composition & method & melting point [°C] \\
\hline
RbTiBr3 & experiment & 840 \\
U (approximate) & experiment & 1130 \\
CuBr & experiment & 487 \\
InP (F-43m, sphalerite, under 21 atm phosphorus vapour pressure) & experiment & 1058 \\
Eu2Ga5 (incongruent) & experiment & 1015 \\
W5Si3 (I4/mcm, W5Si3-type, D8m) & experiment & 2370 \\
Cs0.5K0.5 (melting minimum of continuous solid solution) & experiment & -37.5 \\
Hg(ClO4)2(H2O)6 & experiment & 34 \\
SnBi4Te4 (trigonal, incongruent) & experiment & 558 \\
AuCdSb (congruent) & experiment & 515 \\
Ti & experiment & 1688 \\
Au (fcc) & experiment & 1066 \\
Li2SO4 & experiment & 853 \\
BaH2 (orthorhombic) & experiment & 1200 \\
KCl (Fm-3m, NaCl type) & experiment & 768 \\
AlBr3 (trigonal) & experiment & 97.45 \\